Values from experiment

- Ti2O3 (298 K): standard entropy (lab-measured) 78.8 J/(mol K)
- In2Te3 (cubic): standard entropy (lab-measured) 231 J/(mol K)
- Bi (rhombohedral, 298 K): standard entropy (lab-measured) 56.7 J/(mol K)
- Os (P63/mmc, hcp, 298.15 K): standard entropy (lab-measured) 32.635 J/(mol K)
- Na2TiO3 (298.15 K): standard entropy (lab-measured) 121.6 J/(mol K)
- SnO2 (cassiterite, 298 K): standard entropy (lab-measured) 52 J/(mol K)
- NaOH (298.15 K): standard entropy (lab-measured) 64.46 J/(mol K)
- As (grey, 298 K): standard entropy (lab-measured) 35.2 J/(mol K)
- NbN (298 K): standard entropy (lab-measured) 34.52 J/(mol K)
- NiB (orthorhombic, 298 K): standard entropy (lab-measured) 28.5 J/(mol K)
- Cd (gamma, 298 K): standard entropy (lab-measured) 51.76 J/(mol K)
- CoCl2 (298 K): standard entropy (lab-measured) 106.5 J/(mol K)
- As2O3 (P21/c, claudetite, 298 K): standard entropy (lab-measured) 117 J/(mol K)
- NaClO4(H2O) (298 K): standard entropy (lab-measured) 191 J/(mol K)
- Er (298 K): standard entropy (lab-measured) 73.2 J/(mol K)
- BiNa (298 K): standard entropy (lab-measured) 109.6 J/(mol K)
- Na2O2: standard entropy (lab-measured) 94.88 J/(mol K)
- Fe3O4 (magnetite, internally consistent dataset, optimised value, 298 K): standard entropy (lab-measured) 146.11 J/(mol K)
- CuO: standard entropy (lab-measured) 42.63 J/(mol K)
- CaSO4(H2O)0.5 (α, coarse crystals, 298 K): standard entropy (lab-measured) 130.5 J/(mol K)
- AgF (cubic, 298 K): standard entropy (lab-measured) 84 J/(mol K)
- KMgPO4(H2O)6 (298 K): standard entropy (lab-measured) 330 J/(mol K)
- Cr3C2 (298 K): standard entropy (lab-measured) 85.44 J/(mol K)
- VCl3 (298 K): standard entropy (lab-measured) 131 J/(mol K)